Experimental results

formula, source, pressure slope of the gap [meV/GPa]
"Ga0.5In0.5P (film, ordered epilayer (sample A), linear term of quadratic fit, photoluminescence, 298 K)", lab-measured, 75
"GaP (indirect gap, valence top to X)", lab-measured, -11
CdTe (direct gap E0), lab-measured, 80
"CsBr (Pm-3m, CsCl structure, from shift of lowest exciton absorption peak, up to 3 kbar, UV absorption under pressure)", lab-measured, 150